Experimental results

- Au (fcc, minimum over crystal directions): Young's modulus (measured) 43 GPa